## B2OsY (LuRuB2 type (oP16))
Experimental results
superconducting temperature: 2.22 K

## (Mo0.6Ru0.4)82Si18 (amorphous)
Experimental results
superconducting temperature: 5.4 K

## V3Ga (Pm-3n, A15, filaments in Cu-Ga matrix, in situ processed, heat treated about 500 C, maximum over alloy composition)
Experimental results
superconducting temperature: 14.8 K

## InPd (Pm-3m, B2)
Experimental results
superconducting temperature: 0.7 K

## Tl2Ba2CaCu2O8 (polycrystal, nominal composition, Tl- and O-deficient, as-quenched from sealed gold tube)
Experimental results
superconducting temperature: 94 K

## TlBa2CaCu2O7 (P4/mmm, tetragonal, oxygen-deficient, O7-delta)
Experimental results
superconducting temperature: 103 K

## Nb3Ge (amorphous, approximate)
Experimental results
superconducting temperature: 1.4 K

## KRb2C60
Experimental results
superconducting temperature: 26.4 K